The forbidden gap of AuPb2 is 0 eV, as it is metallic.

Ta3Au is a metal (E_g = 0 eV).